EuSe (absorption edge, approximate, 27 K) | experimental | optical gap 1.96 eV
ZnS (film, electrodeposited, photocurrent spectroscopy) | experimental | optical gap 3.6 eV
V2O5 (orthorhombic, E parallel c, along c) | experimental | optical gap 2.25 eV
NiO (absorption cutoff, optical transmission) | experimental | optical gap 4.0 eV
InSb (absorption edge of substrate, infrared transmission) | experimental | optical gap 0.16 eV
Sn1.11S (Pnma, film, herzenbergite, direct Tauc plot, made at 300 C, optical absorption) | experimental | optical gap 1.49 eV
KP15 (film, substrate temperature above 520 K, intratube order retained, photoluminescence) | experimental | optical gap 1.8 eV
Gd2O3 (approximate, optical) | experimental | optical gap 5.5 eV
CdS (film, hexagonal, direct, annealed 1 h in air at 250 C, transmittance) | experimental | optical gap 2.54 eV
WO3 (film, crystalline film, optical absorption) | experimental | optical gap 2.9 eV
ZnO (P63mc, film, wurtzite, Al-doped, sputtered from 3 wt% Al2O3 target at 530 C, optical transmittance) | experimental | optical gap 3.55 eV
BaSr2TeO6 (powder, doped with Dy3+, x = 0.06, diffuse reflectance Tauc plot) | experimental | optical gap 5.17 eV
FeSi2 (direct) | experimental | optical gap 0.89 eV
As2Se3 (amorphous, film, obliquely deposited, before annealing, fit exponent n = 0.73, optical absorption) | experimental | optical gap 1.9 eV
In2O3 (powder, direct optical gap, from level below valence band top, UV-visible DRS) | experimental | optical gap 3.09 eV
GeH0.33 (amorphous, film, extrapolated gap, hydrogenated, sputtered at 300 K, optical absorption) | experimental | optical gap 1.18 eV